Laboratory data

Measurements on NbI5 (298 K) yield a formation enthalpy of -64.6 kcal/mol.

By experiment, one obtains for ScF3 (298 K) a formation enthalpy of -380 kcal/mol.

By experiment, one obtains for KBr a formation enthalpy of -95 kcal/mol.

By experiment, one obtains for SrBr2 (298 K) a formation enthalpy of -171.7 kcal/mol.

Measurements on LaCl3 (298 K) yield a formation enthalpy of -253.1 kcal/mol.

Measurements on K2Mn(SO4)2 (298 K) yield a formation enthalpy of -597.7 kcal/mol.

Measurements on ZrN (Fm-3m, NaCl type, 298 K) yield a formation enthalpy of -79.53 kcal/mol.

By experiment, one obtains for As2O5(H2O)4 a formation enthalpy of -501.6 kcal/mol.

By experiment, one obtains for TiB2 (recommended from two calorimetric studies, 298 K) a formation enthalpy of -76.6 kcal/mol.

By experiment, one obtains for Rb2O4 (298 K) a formation enthalpy of -126.2 kcal/mol.

Measurements on ZrBr4 (298 K) yield a formation enthalpy of -181.6 kcal/mol.

By experiment, one obtains for Ni3Ti (298 K) a formation enthalpy of -33.5 kcal/mol.

By experiment, one obtains for MnO (NaCl type, 298 K) a formation enthalpy of -92 kcal/mol.

By experiment, one obtains for TeO2 (298 K) a formation enthalpy of -77.69 kcal/mol.

By experiment, one obtains for UO3(H2O) (ε, 298 K) a formation enthalpy of -366.8 kcal/mol.

By experiment, one obtains for As (γ yellow, 298 K) a formation enthalpy of 3.53 kcal/mol.

Measurements on CrSi2 (298 K) yield a formation enthalpy of -23.1 kcal/mol.

By experiment, one obtains for WSi2 (298 K) a formation enthalpy of -22.168 kcal/mol.

By experiment, one obtains for Zr5Si3 (hexagonal) a formation enthalpy of -147 kcal/mol.

Measurements on (CdSO4)3(H2O)8 yield a formation enthalpy of -1238.2 kcal/mol.

Measurements on Cs2SO4 (II) yield a formation enthalpy of -339.38 kcal/mol.

By experiment, one obtains for B2S3 (crystalline, 298.15 K) a formation enthalpy of -60.4 kcal/mol.

Measurements on AgNO3 (298 K) yield a formation enthalpy of -29.76 kcal/mol.

Measurements on CrF2 (298 K) yield a formation enthalpy of -186.3 kcal/mol.